Laboratory data

Measurements on CaSO4 (orthorhombic, 298 K) yield a formation enthalpy of -1434.1 kJ/mol.

By experiment, one obtains for Nd2O3 (A, 298 K) a formation enthalpy of -1784 kJ/mol.

Measurements on SnO2 yield a formation enthalpy of -570 kJ/mol.

Measurements on K3VF6 (298 K) yield a formation enthalpy of -3026 kJ/mol.

By experiment, one obtains for NiAl (Pm-3m, B2) a formation enthalpy of -120 kJ/mol.

By experiment, one obtains for In2O3 (α, 298 K) a formation enthalpy of -925.92 kJ/mol.

By experiment, one obtains for ZnCO3 (R-3c, smithsonite, 298.15 K) a formation enthalpy of -812.5 kJ/mol.

By experiment, one obtains for ThO2 (cubic, 298 K) a formation enthalpy of -1226.7 kJ/mol.

By experiment, one obtains for TiH1.75 a formation enthalpy of -131.8 kJ/mol.

Measurements on LaF3 (298 K) yield a formation enthalpy of -1761 kJ/mol.

By experiment, one obtains for PrO2 (298 K) a formation enthalpy of -962.5 kJ/mol.

Measurements on Na2B4O7(H2O)10 (298 K) yield a formation enthalpy of -6292 kJ/mol.

Measurements on C (diamond, 298.15 K) yield a formation enthalpy of 1.8 kJ/mol.

By experiment, one obtains for Fe0.947O (wüstite, 298 K) a formation enthalpy of -266.27 kJ/mol.

Measurements on HfB2 (hexagonal, 298 K) yield a formation enthalpy of -334.7 kJ/mol.

By experiment, one obtains for CuSO4 (chalcocyanite, 298 K) a formation enthalpy of -771.4 kJ/mol.

By experiment, one obtains for IrF6 (cubic) a formation enthalpy of -580 kJ/mol.

Measurements on Na2MnO4 yield a formation enthalpy of -1146 kJ/mol.

By experiment, one obtains for SbBr3 (orthorhombic) a formation enthalpy of -259 kJ/mol.

By experiment, one obtains for CuFeS2 (chalcopyrite, 298 K) a formation enthalpy of -194.9 kJ/mol.

Measurements on Mg3Si4O10(OH)2 (talc, 298.15 K) yield a formation enthalpy of -5900 kJ/mol.

Measurements on NbCl4 (298 K) yield a formation enthalpy of -694.5 kJ/mol.

By experiment, one obtains for B2O3 (amorphous) a formation enthalpy of -1254 kJ/mol.

By experiment, one obtains for GeO2 (amorphous, 298 K) a formation enthalpy of -539.39 kJ/mol.

By experiment, one obtains for NH4ClO4 (Pnma, orthorhombic, 298 K) a formation enthalpy of -290.6 kJ/mol.

Measurements on LiF (standard enthalpy) yield a formation enthalpy of -612 kJ/mol.

Measurements on MnCl2 yield a formation enthalpy of -478 kJ/mol.

Measurements on Al2O3 (α-corundum, 298.15 K) yield a formation enthalpy of -1675.7 kJ/mol.

Measurements on MnCO3 (298 K) yield a formation enthalpy of -894.1 kJ/mol.

By experiment, one obtains for Al2O3 (γ, 298 K) a formation enthalpy of -1635.6 kJ/mol.

Measurements on VF3 (298.15 K) yield a formation enthalpy of -1297 kJ/mol.

Measurements on ThCl4 (β, 298 K) yield a formation enthalpy of -1186.3 kJ/mol.